Experimental results

As measured, CoTe (P63/mmc, NiAs type, nominal composition) is found to have a unit cell of a = 3.89 Å.

As measured, Ba3Si2Nb20.8O44 (P-3) is found to have a unit cell of a = 7.77 Å, c = 16.77 Å.

As measured, SiO2 (melanophlogite) is found to have a unit cell of a = 13.4 Å.

As measured, Sm6Al3.33Se14 (hexagonal Ce6Al3.33S14 type) is found to have a unit cell of a = 10.14 Å, c = 6.2 Å.

As measured, BSr2Ca2Cu3O9 (tetragonal, oxygen content 9+delta) is found to have a unit cell of a = 3.82 Å, c = 13.85 Å.

As measured, Ca0.95La0.05Cu2.95Mn0.05Ti3.95Ni0.05O12 (ceramic) is found to have a unit cell of a = 7.39 Å.

Li26Na58Ba38N (F-43m, 293 K) was studied experimentally, and its unit cell equals a = 27.53 Å.

CaO (Fm-3m, B1, recovered after high-pressure laser heating, 298 K) was studied experimentally, and its unit cell equals a = 4.82 Å.

Mn23C6 (Fm-3m, D8_4) was studied experimentally, and its unit cell equals a = 10.59 Å.

As measured, NaNbO3 (orthorhombic Pbcm) is found to have a unit cell of a = 5.51 Å, b = 5.57 Å, c = 15.52 Å.

FeCl3 (R-3, DO5) was studied experimentally, and its unit cell equals a = 6.05 Å, c = 17.38 Å.

Cs2NpCl6 (P-3m1, K2GeF6 type) was studied experimentally, and its unit cell equals a = 7.46 Å, c = 6.03 Å.